Reported measurements

By experiment, one obtains for Er3Fe5O12 (garnet, 0 K) a saturation moment per atom of 0.47 μB.
By experiment, one obtains for MnFe2O4 (spinel) a saturation moment per atom of 0.71 μB.
By experiment, one obtains for Li1.1Fe0.7Ti1.2O4 (spinel, annealed, approximate) a saturation moment per atom of 0.029 μB.
Measurements on Gd2Y4Fe23 (Fm-3m, powder, Th6Mn23 type, 4.2 K) yield a saturation moment per atom of 1.1 μB.
By experiment, one obtains for Fe (crystalline metal) a saturation moment per atom of 2.2 μB.
By experiment, one obtains for NiFe2O4 (Fd-3m, inverse spinel, commercial ferrite, possibly off-stoichiometric) a saturation moment per atom of 0.33 μB.
Measurements on NiMnO3 (room temperature, not ground state, 298 K) yield a saturation moment per atom of 0.088 μB.
By experiment, one obtains for YCo10V2 (I4/mmm, ThMn12 type, 77 K) a saturation moment per atom of 0.55 μB.
Measurements on GdFe3 (R-3m, PuNi3 type) yield a saturation moment per atom of 0.38 μB.
By experiment, one obtains for Ba2Cu2Fe12O22 (Y-type hexaferrite) a saturation moment per atom of 0.19 μB.
Measurements on TmFe10Si2 (I4/mmm, ThMn12 type, 293 K) yield a saturation moment per atom of 0.92 μB.
Measurements on Fe75P15C10 (amorphous, splat-cooled, 0 K) yield a saturation moment per atom of 1.4 μB.
By experiment, one obtains for GdNi5 a saturation moment per atom of 1.1 μB.
By experiment, one obtains for Er a saturation moment per atom of 9 μB.
Measurements on GdNi2 (Fd-3m, cubic Laves, 4.2 K) yield a saturation moment per atom of 2.4 μB.
Measurements on Fe0.88Co0.12Si yield a saturation moment per atom of 0.065 μB.
Measurements on YCo4B (at 5 T, 4.2 K) yield a saturation moment per atom of 0.44 μB.
Measurements on Co (given as unpaired electrons per atom) yield a saturation moment per atom of 1.7 μB.
Measurements on La0.85Sr0.15MnO3 (powder, rhombohedral perovskite, 10 K) yield a saturation moment per atom of 0.84 μB.
Measurements on Ni2MnGa (ground-state moment) yield a saturation moment per atom of 1 μB.
By experiment, one obtains for BaFe11.4Ti0.6O19 (P63/mmc, polycrystal, magnetoplumbite (M type), oriented polycrystal, along the orientation direction, 0 K) a saturation moment per atom of 0.53 μB.
Measurements on Gd (polycrystal, lower-purity starting metal) yield a saturation moment per atom of 7.5 μB.
Measurements on Fe74Pt6B20 (amorphous, total moment divided by Fe atoms, 4.2 K) yield a saturation moment per atom of 1.9 μB.
Measurements on MgFe2O4 (Fd-3m, spinel, inversion parameter 0.45) yield a saturation moment per atom of 0.16 μB.
By experiment, one obtains for YCo10Mo2 (I4/mmm, ThMn12 type, average per 3d transition metal atom) a saturation moment per atom of 1 μB.
Measurements on Ni0.9588Zn0.0412 (extrapolated to 0 K) yield a saturation moment per atom of 0.52 μB.
By experiment, one obtains for Cu2MnSn (Heusler) a saturation moment per atom of 1 μB.
By experiment, one obtains for Na5Fe3F14 (chiolite, 4.2 K) a saturation moment per atom of 0.23 μB.
Measurements on ErCo4B (4.2 K) yield a saturation moment per atom of 0.85 μB.
By experiment, one obtains for PdMnSb (F-43m, C1b) a saturation moment per atom of 1.3 μB.
Measurements on Cr0.3Ni0.4Fe2.3O4 (from saturation magnetisation at 10 K, 10 K) yield a saturation moment per atom of 0.37 μB.
By experiment, one obtains for Gd0.91Pr0.09 (hcp, actual Pr content 8.8%, extrapolated against 1/H, along b, 4.5 K) a saturation moment per atom of 6.6 μB.